Reported measurements

Mn (Fm-3m, γ (fcc), quenched, antiferromagnetic, for Mn, 298 K) by measurement -> ordered moment 2.3 μB
FePd3 (Pm-3m, AuCu3 type, literature value, atomic order possibly incomplete, for Fe) by measurement -> ordered moment 2.73 μB
Nd2Fe12Si2BH1.9 (P42/mnm, 16k1 site, for Fe, 2 K) by measurement -> ordered moment 2.5 μB
Co (for Co, 0 K) by measurement -> ordered moment 1.72 μB
YBa2Cu3O6.35 (plane Cu2 site, saturation value, oxygen superstructure, for Cu, in the basal plane) by measurement -> ordered moment 0.4 μB
FeSb2O4 (P42/mbc, for Fe, 4.2 K) by measurement -> ordered moment 3.8 μB
Mn3Ga (P63/mmc, D0_19, for Mn) by measurement -> ordered moment 2.4 μB
MnAu (CsCl type, tetragonally distorted at room temperature, extrapolated to 0 K, for Mn) by measurement -> ordered moment 4.6 μB
ZnCMn3 (cubic ferromagnetic phase, for Mn) by measurement -> ordered moment 1.57 μB
Mn3B4 (Immm, orthorhombic, Mn I site, for Mn, 4.2 K) by measurement -> ordered moment 2.92 μB
TbMn2Ge2 (for Tb) by measurement -> ordered moment 8 μB
Er0.7Dy0.3 (c-axis component of cone at low temperature, average per rare-earth atom, along c) by measurement -> ordered moment 6.3 μB
RbMnCl3 (from (102) magnetic line, for Mn, 4.2 K) by measurement -> ordered moment 4.2 μB
CoO (NaCl type, low temperature, type 2 structure, moment 11.5 deg from [001], for Co) by measurement -> ordered moment 3.8 μB
MgCu2O3 (very low temperature, for Cu) by measurement -> ordered moment 0.32 μB
NiS (P63/mmc, hexagonal, for Ni, 4.2 K) by measurement -> ordered moment 1.8 μB